- AgCuSe (orthorhombic, 473 K): unit cell (measured) a = 4.09 Å, b = 20.793 Å, c = 6.33 Å
- Bi2O3 (β, tetragonal): unit cell (measured) a = 10.952 Å, c = 5.631 Å
- WOCl4: unit cell (measured) a = 8.48 Å, c = 3.99 Å
- Tl2Ba2Ca3Cu4O12 (I4/mmm, tetragonal, unspecified oxygen excess delta): unit cell (measured) a = 3.85 Å, c = 41.984 Å
- C (Fd-3m, powder, diamond, heavily boron-doped, higher-boron phase, with vacancies, 293 K): unit cell (measured) a = 3.577 Å
- Pr3Cl(SiS4)2 (monoclinic): unit cell (measured) a = 15.559 Å, b = 7.642 Å, c = 10.932 Å
- GaN (β): unit cell (measured) a = 4.52 Å
- W2N (β, fcc metal sublattice, prepared by nitriding at 700-800 C): unit cell (measured) a = 4.126 Å
- TbSb (Fm-3m, NaCl type): unit cell (measured) a = 6.181 Å
- La2O3 (hexagonal): unit cell (measured) a = 3.945 Å, c = 6.151 Å
- Th3Si5: unit cell (measured) a = 3.985 Å, c = 4.228 Å
- Gd2Zr2O7 (Fd-3m, powder, pyrochlore): unit cell (measured) a = 10.503 Å
- LiAmF5 (I41/a, tetragonal): unit cell (measured) a = 14.63 Å, c = 6.449 Å
- K1.4Sn2.2Bi7.4Se14: unit cell (measured) a = 17.402 Å, b = 4.205 Å, c = 21.227 Å
- CuGaO2: unit cell (measured) c = 17.09 Å
- OsP2 (loellingite, 298 K): unit cell (measured) a = 5.101 Å
- SrZrO3 (perovskite, cubic or pseudocubic perovskite cell): unit cell (measured) a = 4.101 Å
- NdRh2Ge2 (I4/mmm, CeAl2Ga2 type): unit cell (measured) a = 4.143 Å, c = 10.408 Å
- CuHoPbSe3 (orthorhombic): unit cell (measured) a = 10.516 Å
- MnS (rock-salt): unit cell (measured) a = 5.223 Å
- GdInO3 (P63cm, hexagonal): unit cell (measured) a = 6.33 Å, c = 12.334 Å
- In0.13Co4Sb12 (filled skutterudite, 100 K): unit cell (measured) a = 9.039 Å
- AlO(OH) (powder, boehmite (γ), natural): unit cell (measured) a = 3.701 Å, b = 12.234 Å, c = 2.874 Å
- BaTiO3 (cubic, phase above 120 C): unit cell (measured) a = 4.009 Å
- (NH4)2.77Rb0.23Ga2(PO4)3 (monoclinic): unit cell (measured) a = 13.378 Å, b = 10.326 Å, c = 9.02 Å
- Er5Si3: unit cell (measured) a = 8.29 Å
- Tl2Ba2Ca2Cu3O10 (Tl-2223): unit cell (measured) a = 3.85 Å
- Fe7S8 (monoclinic pyrrhotite): unit cell (measured) a = 11.9 Å, b = 6.86 Å, c = 22.79 Å
- FeSbS (gudmundite, 298 K): unit cell (measured) a = 10 Å, b = 5.93 Å, c = 6.73 Å
- Na0.71CoO2 (P2): unit cell (measured) a = 2.833 Å, c = 10.82 Å
- Er (P63/mmc, hcp, 293 K): unit cell (measured) a = 3.539 Å, c = 5.601 Å
- Pt (fcc): unit cell (measured) a = 3.924 Å